composition, source, refractive index
CdTe (at 5000 nm), measured, 2.69
"MgSiO3 (at 589 nm, clinoenstatite, greatest principal value)", measured, 1.66
"LiTaO3 (at 500 nm, in the basal plane)", measured, 2.216
"RbH2AsO4 (at 546 nm, in the basal plane)", measured, 1.5613
"Al2O3 (R-3c, at 700 nm, α (corundum), ruby, lightly Cr-doped, in the basal plane)", measured, 1.763
"LiAlPO4F (at 589 nm, amblygonite, mineral)", measured, 1.6
"BaSnO3 (Pm-3m, at 355 nm, cubic perovskite, melt-grown)", measured, 2.35
"Ca4MgB12As2O28(H2O)18 (at 589 nm, teruggite, middle principal value)", measured, 1.528
"Na4B10O17(H2O)7 (at 589 nm, nasinite, middle principal value)", measured, 1.512
"MgO (Fm-3m, at 589 nm, periclase, 293 K)", measured, 1.7373
"NaH2AsO4(H2O) (at 589 nm, orthorhombic, greatest principal value)", measured, 1.5607
"NH4I (Fm-3m, at 589 nm, rock-salt (B1))", measured, 1.7007